Values from experiment

Researchers measured Si (Fd-3m, diamond cubic, drift) and found that its electron mobility is 1600 cm²/(V s).

When Ge (doped, doping level misprinted in source, 298 K) is measured, the electron mobility is 3800 cm²/(V s).

When HgTe (approximate, best bulk samples, Hall, 77 K) is measured, the electron mobility is 100000 cm²/(V s).

Researchers measured In2O3 (film, Mo-doped, hollow cathode sputtered) and found that its electron mobility is 70.2 cm²/(V s).

When Fe3O4 (Fd-3m, inverse spinel, above the 120 K transition, hopping-type transfer, Hall) is measured, the electron mobility is 0.45 cm²/(V s).

Researchers measured AlAs0.08Sb0.92 (film, 3.2e+16 carriers per cm³, n-type, Te-doped, MBE, Hall, 77 K) and found that its electron mobility is 1975 cm²/(V s).

When Bi2Te3 (film, 5e+19 carriers per cm³, compact PLD film, 298 K) is measured, the electron mobility is 102 cm²/(V s).

When CdTe (low field, intrinsic or lightly doped, 300 K) is measured, the electron mobility is 1050 cm²/(V s).

Researchers measured AlP (adamantine, Hall, 300 K) and found that its electron mobility is 80 cm²/(V s).

When GaAs is measured, the electron mobility is 10000 cm²/(V s).

When GaN (4e+16 carriers per cm³, undoped, n-type, 300 K) is measured, the electron mobility is 600 cm²/(V s).

Researchers measured Ge (low field) and found that its electron mobility is 3900 cm²/(V s).